formula & method & melting point [K] \\
\hline
CaAl4O7 & experiment & 2033 \\
Fe (Im-3m, δ, bcc) & experiment & 1812 \\
W (polycrystal, 99.95% purity) & experiment & 3683 \\
Fe (polycrystal, commercial purity) & experiment & 1811 \\
PbS (cubic) & experiment & 1350 \\
H2O (ice, approximate value) & experiment & 273 \\
B (β) & experiment & 2350 \\
AgInSe2 (I-42d, chalcopyrite) & experiment & 1053 \\